Measured properties

compound	bond length (experimental) [Å]
Ti2O3 (R-3c, corundum type, shorter of two distances, for Ti-O)	2.01
GaSb (amorphous, for Ga-Sb)	2.65
Re3B (Cmcm, Re3B type, for Re-B)	2.23
LuFeO3 (orthoferrite, distorted perovskite, approximate, nearly constant across RFeO3 series, for Fe-O)	2.01
SbCl3 (Pnma, β, shortest, one of three covalent bonds, for Sb-Cl)	2.34
SrTe (for Sr-Te)	3.33
Mg2SiO4 (olivine, average distance, for Mg-O)	2.11
CsHSO4 (P21/m, shortest S-O, O not bonded to H, for S-O)	1.421